Laboratory data

MnS (β, hexagonal, for Mn, along [001]) | measured | ordered moment 5 μB
Ce0.925La0.075Ru2Si2 (tiny sublattice magnetisation at k0, for Ce) | measured | ordered moment 0.02 μB
U3Bi4 (I-43d, Th3P4 type, U5-6 sites, net moment along [001], for U) | measured | ordered moment 2.3 μB
BaMnF4 (for Mn) | measured | ordered moment 4.8 μB
NiS2 (total from M1 and M2 components, presumed independent, for Ni, 4.2 K) | measured | ordered moment 1.2 μB
Pr2Fe17 (same value for all Fe sites, for Fe, 2 K) | measured | ordered moment 2.2 μB
Nd2CuO4 (for Cu) | measured | ordered moment 0.46 μB
NiO (bulk, for Ni) | measured | ordered moment 2 μB
NaCu2O2 (powder, Cu2+ site, helimagnetic state, for Cu) | measured | ordered moment 0.56 μB
Fe2(PO4)O (powder, α, iron(II) site, for Fe, along b, 4.2 K) | measured | ordered moment 3.8 μB
K2IrCl6 (Fm-3m, antifluorite, total moment per Ir ion including 28% transferred to Cl ligands, from form-factor fit, for Ir, along c, 1.75 K) | measured | ordered moment 0.8 μB
Mn1.9Cr0.1Sb0.95In0.05 (tetragonal, Mn I site, for Mn) | measured | ordered moment 1.8 μB